LiInTe2's band gap is about 1.5 eV.

LiGaSiS4 has a wider band gap (4.11 eV) than Li3Ge3Se6 (2.08 eV).

Another example is LiBiO3, with a band gap of about 1.63 eV.

Li2BaGeSe4 is characterized by a band gap of approximately 2.4 eV.

The band gap of Li2CdGeS4 is about 3.15 eV.